Q: What unit cell has been measured for AgAsS2 (smithite)?
A: a = 17.23 Å, b = 7.78 Å, c = 15.19 Å.

Task: give the experimental result for PtMn (P4/mmm, L1_0, primitive tetragonal cell).
Answer: unit cell a = 2.83 Å, c = 3.665 Å

Q: What unit cell has been measured for Th3P4 (I-43d, Th3P4 type)?
A: a = 8.62 Å.

Task: give the experimental result for KHSO4 (mercallite).
Answer: unit cell a = 8.412 Å, b = 9.8 Å

Q: What unit cell has been measured for Al2Au (Fm-3m, fluorite type)?
A: a = 6.01 Å.

Task: give the experimental result for Tb0.834Y0.166 (300 K).
Answer: unit cell a = 3.614 Å, c = 5.702 Å

Q: What unit cell has been measured for CeAuGe (P63mc, NdPdSb type)?
A: a = 4.457 Å, c = 7.91 Å.

Q: What unit cell has been measured for GdAl4 (UAl4 type)?
A: a = 4.442 Å, b = 6.316 Å, c = 13.739 Å.

Task: give the experimental result for SiO2 (α-quartz, 13 K).
Answer: unit cell a = 4.902 Å, b = 4.902 Å, c = 5.4 Å

Q: What unit cell has been measured for Sn (diamond)?
A: a = 6.504 Å.

Q: What unit cell has been measured for NbN (P63/mmc, hexagonal)?
A: a = 2.968 Å, c = 5.548 Å.

Q: What unit cell has been measured for AlO(OH) (boehmite)?
A: c = 3.69 Å.

Task: give the experimental result for P3N3Cl2Br4.
Answer: unit cell a = 14.29 Å, b = 6.48 Å, c = 13.33 Å

Task: give the experimental result for NdPO4 (monoclinic).
Answer: unit cell a = 6.724 Å, b = 6.934 Å, c = 6.373 Å

Task: give the experimental result for LaNiO3 (pseudocubic perovskite).
Answer: unit cell a = 3.84 Å

Q: What unit cell has been measured for Ca10(VO4)6(OH)2 (P63/m, apatite)?
A: c = 7.004 Å.

Task: give the experimental result for TaN0.1 (Im-3m, cubic).
Answer: unit cell a = 3.369 Å

Q: What unit cell has been measured for CoTe (P63/mmc, NiAs type, composition may deviate from nominal)?
A: a = 3.89 Å, c = 5.36 Å.

Q: What unit cell has been measured for Nd2Fe8.5Al8.5 (R-3m, Th2Zn17 type)?
A: a = 8.89 Å, c = 12.9 Å.

Task: give the experimental result for HoI3 (R-3).
Answer: unit cell a = 7.44 Å, c = 20.7 Å

Q: What unit cell has been measured for Fe2TiO4 (Fd-3m, powder, spinel)?
A: a = 8.537 Å.

Q: What unit cell has been measured for Fe3O4 (powder)?
A: a = 8.395 Å.

Q: What unit cell has been measured for Na3.95K2.42Ca0.33Mg0.76Al7.05Si28.16O72(H2O)22.6 (P63/mmc, powder, erionite, natural mineral)?
A: a = 13.214 Å, c = 15.041 Å.

Task: give the experimental result for TaC (powder, cubic).
Answer: unit cell a = 4.456 Å